Reported measurements

EuMg5 (relative to EuF3/SmF3, 151Eu 21.6 keV, for Eu) by measurement -> isomer shift -10 mm/s
Fe (vs alpha-Fe; particles electrochemically reduced on carbon electrode in 4 M KOH at -1.2 V, for Fe) by measurement -> isomer shift 0 mm/s
Li7Sn3 (relative to BaSnO3, two other 2e sites, for Sn, 298 K) by measurement -> isomer shift 2.1 mm/s
Fe2O3 (hematite, relative to metallic iron foil; red pigment in mural fragment, for Fe, 298 K) by measurement -> isomer shift 0.38 mm/s
Fe3O4 (Fd-3m, magnetite, relative to iron metal; smaller-field sextet of two, for Fe, 297 K) by measurement -> isomer shift 0.67 mm/s
Gd2(SO4)3(H2O)8 (against 155Eu in 154Sm2Sn2O7 source at 4.2 K, for Gd, 4.2 K) by measurement -> isomer shift 0.08 mm/s
Sn (bulk tin, against BaSnO3 source at 80 K, for Sn, 80 K) by measurement -> isomer shift 2.6 mm/s
YBa2Cu3O7 (relative to Fe metal at 300 K; dilute Fe dopant, site A (Cu1 chain), oxygen content 7-δ, for Fe) by measurement -> isomer shift 0.05 mm/s